Experiment gives Mg(AlH4)2 (P-3m1, trigonal, average, for Al-H) a bond length of 1.6 Å.
Experiments find that CuFe2S3 (Pnma, cubanite, two of 4 bonds, for Cu-S) has a bond length of 2.3 Å.